Bandgap
- V3Si: 0 eV
- CrSi2: 0.35 eV